Na2S2O3(H2O)5 (at 589 nm, monoclinic, single listed value) by measurement -> refractive index 1.5
(NH4)2Th(SO4)3(H2O)5 (greatest principal value) by measurement -> refractive index 1.6